{"formula": "LiNbO3 (at 632.8 nm, r42, unclamped, 298 K)", "source": "experimental", "Pockels coefficient [pm/V]": 32}
{"formula": "KNbO3 (at 632.8 nm, r113 (r13), clamped)", "source": "experimental", "Pockels coefficient [pm/V]": 20}